{"formula": "CdMg3 (298 K)", "source": "measured", "formation enthalpy [kJ/mol]": -22.6}